Experimental results

By experiment, one obtains for Ga4Pu (incongruent) a melting point of 450 °C.
Measurements on GeO2 (insoluble form) yield a melting point of 1086 °C.
By experiment, one obtains for Tm a melting point of 1543 °C.
By experiment, one obtains for KNH2 a melting point of 335 °C.
Measurements on AgBr (Fm-3m, NaCl type) yield a melting point of 430 °C.
By experiment, one obtains for WC a melting point of 2876 °C.
By experiment, one obtains for Na2WO4 a melting point of 702 °C.
Measurements on (NO2)2S3O10 yield a melting point of 128 °C.